Experiments find that WB (tetragonal) has a density of 16 g/cm³.

Experiment gives Al2O3 (sapphire) a density of 4 g/cm³.